composition & method & refractive index \\
\hline
Cu (film, at 589 nm, electrolytically deposited) & experiment & 0.6 \\
NH4VO3 (at 589 nm, least principal value) & experiment & 1.8 \\